Laboratory data

Q: What thermal conductivity has been measured for H2O (ice, 263.15 K)?
A: 2.3 W/(m K).

Q: What thermal conductivity has been measured for NaCl (83 K)?
A: 38 W/(m K).

Q: What thermal conductivity has been measured for CuBr?
A: 1.2 W/(m K).

Task: give the experimental result for Ag (Fm-3m, fcc, 273 to 373 K).
Answer: thermal conductivity 419 W/(m K)